Measured properties

In the laboratory, Pt ((111) face) shows a work function of 6.4 eV.

In the laboratory, VSi2 (298 K) shows a work function of 3.2 eV.

According to lab measurements, TiO2 has a work function of 4.13 eV.

According to lab measurements, Gd has a work function of 3.07 eV.

According to lab measurements, CoO has a work function of 4.6 eV.

According to lab measurements, ZnO (film, 1e+21 carriers per cm³, Ga-doped, highly n-type, polished cross-section, Ar-sputtered) has a work function of 4.26 eV.

In the laboratory, Cu (polycrystal or average over low-index faces) shows a work function of 4.65 eV.

According to lab measurements, Ni has a work function of 5.25 eV.

In the laboratory, SnO2 (film, solution-processed film on FTO, untreated surface, not vacuum-cleaned) shows a work function of 4.74 eV.

In the laboratory, Ba (approximate, surface state affects value) shows a work function of 2.52 eV.

According to lab measurements, GaN ((0001) face) has a work function of 4 eV.

In the laboratory, Cs2CO3 (film, buffer layer before thermal annealing) shows a work function of 3.45 eV.

According to lab measurements, Au ((110) face) has a work function of 5.37 eV.

In the laboratory, Pt shows a work function of 5.65 eV.

According to lab measurements, Al ((001) face, fcc) has a work function of 4.41 eV.

In the laboratory, K (polycrystal) shows a work function of 2.22 eV.

In the laboratory, GdB4.03 (effective work function, 1700 K) shows a work function of 3.27 eV.

According to lab measurements, Au (approximate value) has a work function of 5.3 eV.

In the laboratory, CdS shows a work function of 5.01 eV.

In the laboratory, Th (value at 0 K) shows a work function of 3.4 eV.

According to lab measurements, GdB6 has a work function of 2.9 eV.

In the laboratory, Ce shows a work function of 2.84 eV.

According to lab measurements, Al2O3 has a work function of 3.9 eV.

According to lab measurements, Al (approximate) has a work function of 4.2 eV.